Experimental results

- GaSb (F-43m, zincblende, direct): band gap (experimental) 0.8 eV
- CuIn5S8 (film, quantum efficiency cutoff): band gap (experimental) 1.3 eV
- GaSe (P63/mmc, hexagonal): band gap (experimental) 2.1 eV
- CuInS2 (film, solar cell absorber layer): band gap (experimental) 1.5 eV
- Cs2PdBr6 (indirect): band gap (experimental) 1.6 eV
- GaAs (p-type): band gap (experimental) 1.4 eV
- GaP (indirect, 0 K): band gap (experimental) 2.3 eV
- CuAlSe2 (I-42d, chalcopyrite): band gap (experimental) 2.7 eV
- C (diamond, indirect, 0 K): band gap (experimental) 5.4 eV
- Al2Se3 (α, monoclinic): band gap (experimental) 3.1 eV
- Cu2O (direct, p-type, approximate value): band gap (experimental) 2.0 eV
- AlN (P63mc, wurtzite, 300 K): band gap (experimental) 5.9 eV
- ZnSb (indirect): band gap (experimental) 0.5 eV
- Cu2Ag2Sr6Ge4S16 (cubic): band gap (experimental) 2.8 eV
- FePS (P21/c, ceramic, arsenopyrite type, thermal gap, from resistivity above 500 K, resistivity vs temperature): band gap (experimental) 0.2 eV
- GaAs (direct, at low temperatures): band gap (experimental) 1.5 eV